W (at 193 nm) | experimental | reflectance 64 %